compound, source, bulk modulus [GPa]
"Ni2MnGa (Fm-3m, L2_1)", measured, 146
"ZrO2 (powder, orthorhombic-I, isothermal, high-pressure phase, extrapolated to zero pressure, K' assumed 5)", measured, 220
CaF2 (from single-crystal elastic constants), measured, 86
Mg (isothermal), measured, 35.4
SrF2, measured, 71.3
"ZnAl2Se4 (I-4, defect chalcopyrite, second-order Birch-Murnaghan fit)", measured, 43.7
"CdI2 (P-3m1, CdI2 type, adiabatic, Hill average of single-crystal elastic constants, 298 K)", measured, 19
Bi, measured, 29.7
ZnO, measured, 143.6
"Al2SiO5 (P-1, powder, kyanite, isothermal, Birch-Murnaghan fit with pressure derivative 2.4, poorly constrained)", measured, 189
KAlSi3O8 (K-feldspar), measured, 48
"InAs (F-43m, zincblende)", measured, 58